## SO3 (α, 298 K)
Lab-measured results
formation enthalpy: -454.5 kJ/mol

## VCl3 (hexagonal, 298 K)
Lab-measured results
formation enthalpy: -581.2 kJ/mol